Experimental results

According to lab measurements, Mg3N2 (298 K) has a standard entropy of 87.86 J/(mol K). In the laboratory, MgB4 (298 K) shows a standard entropy of 51.87 J/(mol K).